Experiment gives K4Fe(CN)6(H2O)3 a density of 1.88 g/cm³.
Experiments find that Ag3AsO4 (298 K) has a density of 6.66 g/cm³.
Experiment gives Na2Te (Fm-3m, CaF2 type) a density of 2.9 g/cm³.
Experiments find that Cu3YbTe3 (P-3, trigonal) has a density of 7.8 g/cm³.
Experiment gives Gd2LuAl2Ga3O12 (Ia-3d, garnet, Ce-doped, 1 at%) a density of 6.88 g/cm³.
Experiment gives Ti2O3 (hexagonal) a density of 4.6 g/cm³.
Experiments find that MgSO3(H2O)6 (R3, calculated from lattice constants) has a density of 1.723 g/cm³.
Experiment gives U3Si (δ, tetragonal) a density of 15.58 g/cm³.
Experiment gives Zn a density of 7.191 g/cm³.
Experiments find that Fe0.946O (298 K) has a density of 5.721 g/cm³.
Experiment gives Li4Ti5O12 (spinel) a density of 3.5 g/cm³.
Experiment gives Cu2Cl(OH)3 (P21/m, botallackite, approximate) a density of 3.6 g/cm³.
Experiments find that Sc2Te3 (Sc2Te3 type, rhombohedral, 298 K) has a density of 5.26 g/cm³.
Experiment gives Cu (oxygen-free copper) a density of 8.9 g/cm³.
Experiments find that Co (P63/mmc, hcp) has a density of 8.862 g/cm³.
Experiments find that Tl3AsS4 (fangite) has a density of 6.18 g/cm³.